Measured properties

Q: What activation energy of diffusion has been measured for Al0.962Li0.038 (α, effective diffusivity with trapping, 1 mass% Li, for H, 523 to 873 K)?
A: 21 kJ/mol.

Q: What activation energy of diffusion has been measured for CaF2 (for F, 623 to 1213 K)?
A: 193 kJ/mol.

Task: give the experimental result for Ag (for Zn, 916 to 1198 K).
Answer: activation energy of diffusion 175 kJ/mol

Task: give the experimental result for Au (dilute, for Pt).
Answer: activation energy of diffusion 201 kJ/mol